Measured properties

YbCu2Ge2 (I4/mmm, CeAl2Ga2 type) was studied experimentally, and its unit cell equals a = 4.04 Å, c = 10.23 Å.
As measured, LuFeCuO4 (R-3m, (1,1)-type) is found to have a unit cell of c = 23.99 Å.